formula	bond length (lab-measured) [Å]
UAl2 (Fd-3m, MgCu2 type, for Al-Al)	2.8